Reported measurements

Task: give the experimental result for ZnO (P63mc, zincite, constant electric field, 298 K).
Answer: elastic constant C11 207 GPa

Q: What elastic constant C11 has been measured for Y3Al5O12 (garnet, 300 K)?
A: 334 GPa.

Task: give the experimental result for KH2PO4 (I-42d, constant electric field, 298 K).
Answer: elastic constant C11 71.7 GPa

Q: What elastic constant C11 has been measured for NaBr (Fm-3m, NaCl type, 4.2 K)?
A: 48 GPa.

Task: give the experimental result for FeO (cubic, zero-pressure intercept of linear fit below 4.7 GPa).
Answer: elastic constant C11 217 GPa

Task: give the experimental result for Ag0.9378Pd0.0622 (298 K).
Answer: elastic constant C11 127.7 GPa

Q: What elastic constant C11 has been measured for Co (P63/mmc, hcp, 298 K)?
A: 306.3 GPa.

Q: What elastic constant C11 has been measured for MgO (Fm-3m, periclase)?
A: 296 GPa.

Task: give the experimental result for KF (200 K).
Answer: elastic constant C11 68.63 GPa

Q: What elastic constant C11 has been measured for KBr (300 K)?
A: 34.19 GPa.

Task: give the experimental result for (NH4)H2PO4 (tetragonal).
Answer: elastic constant C11 68.5 GPa

Q: What elastic constant C11 has been measured for Fe (bcc)?
A: 230 GPa.

Q: What elastic constant C11 has been measured for MgO (1473 K)?
A: 209.1 GPa.

Task: give the experimental result for Fe3O4 (Fd-3m, magnetite, inverse spinel).
Answer: elastic constant C11 260.5 GPa

Task: give the experimental result for NiAl (B2, 1273 K).
Answer: elastic constant C11 182 GPa

Task: give the experimental result for Nb3Sn (Pm-3n, A15).
Answer: elastic constant C11 253.8 GPa

Q: What elastic constant C11 has been measured for CsBr (Pm-3m, CsCl type, adiabatic, 298 K)?
A: 30.63 GPa.

Task: give the experimental result for AlN (film, sputtered polycrystalline, c-axis textured).
Answer: elastic constant C11 375 GPa

Q: What elastic constant C11 has been measured for Si (diamond structure, 298 K)?
A: 165.77 GPa.

Q: What elastic constant C11 has been measured for Cu (300 K)?
A: 168.8 GPa.

Task: give the experimental result for LiNbO3 (trigonal, constant electric field).
Answer: elastic constant C11 203 GPa

Q: What elastic constant C11 has been measured for PbS (galena, 298 K)?
A: 127 GPa.

Task: give the experimental result for Si (cubic).
Answer: elastic constant C11 166.2 GPa

Q: What elastic constant C11 has been measured for MgO (Fm-3m, periclase, 298 K)?
A: 296.8 GPa.

Task: give the experimental result for RbCl (Fm-3m, rock salt).
Answer: elastic constant C11 36.45 GPa

Task: give the experimental result for Na0.44Ca0.56Al1.56Si2.44O8 (plagioclase, natural An56, finely twinned, treated as monoclinic, X=a Y=b Z=c*).
Answer: elastic constant C11 98.9 GPa

Q: What elastic constant C11 has been measured for Hf (298 K)?
A: 181.1 GPa.

Q: What elastic constant C11 has been measured for BaB2O4 (β, at 273 or 293 K)?
A: 124 GPa.

Task: give the experimental result for ThO2 (fluorite, 298 K).
Answer: elastic constant C11 367 GPa

Task: give the experimental result for KCl (cubic, 298 K).
Answer: elastic constant C11 40.7 GPa

Q: What elastic constant C11 has been measured for BaSO4 (barite, 298 K)?
A: 88 GPa.

Q: What elastic constant C11 has been measured for Ge (298 K)?
A: 128.9 GPa.